Measurements on Zn3As2 (α, tetragonal) yield a density of 5.7 g/cm³.

By experiment, one obtains for CsAl(SO4)2(H2O)12 a density of 1.9 g/cm³.

By experiment, one obtains for Si3N4 (theoretical density) a density of 3.2 g/cm³.

By experiment, one obtains for SmAlO3 (perovskite, from unit-cell volume) a density of 7.2 g/cm³.

Measurements on MgAl2O4 (Fd-3m, spinel, flux-grown, cobalt-doped blue, from specific gravity, 298 K) yield a density of 3.6 g/cm³.

By experiment, one obtains for MgO (Fm-3m, periclase, synthetic) a density of 3.6 g/cm³.

Measurements on Sc yield a density of 3 g/cm³.

Measurements on NaNO3 (R-3c, calcite type) yield a density of 2.3 g/cm³.

By experiment, one obtains for Ti (polycrystal, alpha, commercially pure) a density of 4.5 g/cm³.

By experiment, one obtains for Cs2ZnGe3S8 (calculated from X-ray cell) a density of 3.5 g/cm³.

By experiment, one obtains for Fe(H2AsO4)3(H2O)5 (kaatialaite) a density of 2.6 g/cm³.

By experiment, one obtains for MgO (periclase) a density of 3.6 g/cm³.